Measured properties

## Fe3(SO4)4(H2O)22 (P21/c, bilinite, X-ray density)
Experimental results
density: 1.993 g/cm³

## Pb (288 K)
Experimental results
density: 11.215 g/cm³